{"formula": "W (at 3000 nm, polished, near-normal incidence)", "source": "measured", "reflectance [%]": 94.3}
{"formula": "Pt (film, at 1500 nm, freshly evaporated mirror coating)", "source": "measured", "reflectance [%]": 81.8}
{"formula": "Pd (at 10000 nm, smooth surface, 298 K)", "source": "measured", "reflectance [%]": 97}
{"formula": "Rh (at 579 nm)", "source": "measured", "reflectance [%]": 78.3}